{"formula": "SiO2 (amorphous, at 10 GHz)", "source": "lab-measured", "static permittivity": 3.78}
{"formula": "KTaO3 (perovskite, 295 K)", "source": "lab-measured", "static permittivity": 243}
{"formula": "LaAlO3 (room or low temperature, not distinguished)", "source": "lab-measured", "static permittivity": 24}
{"formula": "Ca5Ta2Ti0.7Zr0.3O12 (ceramic, at microwave frequency (about 4 GHz))", "source": "lab-measured", "static permittivity": 36}
{"formula": "In2Se3 (in the basal plane)", "source": "lab-measured", "static permittivity": 16.68}
{"formula": "Si (at 60 GHz, undoped, 70 kohm cm, 298 K)", "source": "lab-measured", "static permittivity": 11.755}
{"formula": "Ca2Nb2O7 (constant strain (clamped), along a)", "source": "lab-measured", "static permittivity": 45}
{"formula": "H2O (ice, at 40-80 Hz, 255 K)", "source": "lab-measured", "static permittivity": 96.4}